Laboratory data

BeO (adamantine) was studied experimentally, and its Debye temperature equals 1280 K. V0.95Fe0.05O2 (from Cp at 50-100 K using Debye function tables, calorimetric, 50 to 100 K) was studied experimentally, and its Debye temperature equals 800 K. As measured, Al (from general Cv-T curve, calorimetric) is found to have a Debye temperature of 389 K. TiH1.85 (calorimetric) was studied experimentally, and its Debye temperature equals 268.2 K. Fe (approximate value) was studied experimentally, and its Debye temperature equals 420 K. As measured, Cd (298 K) is found to have a Debye temperature of 221 K. As measured, Al (derived from specific heat, calorimetric) is found to have a Debye temperature of 382 K. C (graphite, out-of-plane vibrations of the layers, along c) was studied experimentally, and its Debye temperature equals 760 K. Y (calorimetric) was studied experimentally, and its Debye temperature equals 230 K. As measured, CaF2 (fit to heat capacity over a wide temperature range, pre-1926 data, calorimetric) is found to have a Debye temperature of 474 K. As measured, Ba8Ni3Si43 (clathrate type-I, calorimetric) is found to have a Debye temperature of 415 K. Rb (resistivity) was studied experimentally, and its Debye temperature equals 65 K. Dy (P63/mmc, hcp) was studied experimentally, and its Debye temperature equals 186 K. As measured, Al63.5Cu24.5Fe12 (icosahedral quasicrystal, Mackay-type, calorimetric) is found to have a Debye temperature of 539 K. TmSe0.45Te0.55 (from phonon part of low-temperature specific heat, Schottky and magnetic contributions subtracted, calorimetric) was studied experimentally, and its Debye temperature equals 117 K. Hf (from measurements near half the Debye temperature) was studied experimentally, and its Debye temperature equals 195 K. W (low-temperature limit, approximate) was studied experimentally, and its Debye temperature equals 400 K. As measured, Cs (at T about half the Debye temperature, calorimetric) is found to have a Debye temperature of 45 K. As measured, Tb (α, calorimetric) is found to have a Debye temperature of 158 K. As measured, Ge (low-temperature limit, approximate) is found to have a Debye temperature of 374 K. As measured, Ar (solid, from T^3 law coefficient, calorimetric) is found to have a Debye temperature of 88 K. As measured, Fe (coarse-grained crystal, not nanostructured) is found to have a Debye temperature of 467 K. As measured, In (fitted to room-temperature data, calorimetric, 298 K) is found to have a Debye temperature of 129 K. As measured, Na (Debye fit near T/theta = 0.3, calorimetric) is found to have a Debye temperature of 150 K. As measured, In (I4/mmm, A6) is found to have a Debye temperature of 109 K. Zr0.91Y0.18O2.09 (low-temperature limit, yttria-stabilised zirconia) was studied experimentally, and its Debye temperature equals 540 K. As measured, Nb0.055Mo0.301Re0.187Ru0.383Rh0.074 (P63/mmc, hcp, calorimetric) is found to have a Debye temperature of 467 K. Ag (fitted to specific heat curve, calorimetric) was studied experimentally, and its Debye temperature equals 215 K. As measured, CdCr2S4 (Fd-3m, spinel, calorimetric, 172 to 673 K) is found to have a Debye temperature of 415 K. Au (from T-cubed law below 20 K, calorimetric) was studied experimentally, and its Debye temperature equals 164 K. As measured, LaVO3 is found to have a Debye temperature of 235 K. C4KHg was studied experimentally, and its Debye temperature equals 269 K.